Experimental results

MgB4 was studied experimentally, and its density equals 2.495 g/cm³. As measured, Au0.831Ag0.169 is found to have a density of 17.9 g/cm³. Na2Mg3Al2Si8O22(OH)2 (C2/m, glaucophane) was studied experimentally, and its density equals 3.1 g/cm³. La4Ge3Se4S8 (rhombohedral, calculated from X-ray cell) was studied experimentally, and its density equals 4.922 g/cm³.